Experimental results

formula	band gap (experimental) [eV]
Al2O3 (film, grown by atomic layer deposition)	7.0
BiI3	1.7